Measured properties

Task: give the experimental result for Zr (P63/mmc, A3).
Answer: superconducting temperature 0.546 K

Q: What superconducting temperature has been measured for C60Rb2K (fcc)?
A: 24 K.

Q: What superconducting temperature has been measured for Tl (bulk, at one atmosphere)?
A: 2.4 K.

Task: give the experimental result for IrNb.
Answer: superconducting temperature 7.9 K

Task: give the experimental result for Dy0.6Lu0.4Ni2B2C (polycrystal, approximate).
Answer: superconducting temperature 6 K

Task: give the experimental result for NbN (film, on MgO substrate).
Answer: superconducting temperature 13.1 K

Q: What superconducting temperature has been measured for HoMo6Se8 (Chevrel phase, rhombohedral)?
A: 5.6 K.

Q: What superconducting temperature has been measured for Ti86.9Nb4.9Fe8.2 (as-quenched from 900 C, read from plot)?
A: 4.4 K.

Task: give the experimental result for Fe0.5Mn0.5U6.
Answer: superconducting temperature 2.8 K

Task: give the experimental result for Ir0.265O0.085Ti0.65 (Fd-3m, E9_3).
Answer: superconducting temperature 2.3 K

Q: What superconducting temperature has been measured for Bi0.26Tl0.74 (Pm-3m, L1_2, probably ordered)?
A: 4.15 K.

Task: give the experimental result for YBa2Cu3O7 (film, electrodeposited on ZrO, oxygen content nominal).
Answer: superconducting temperature 91 K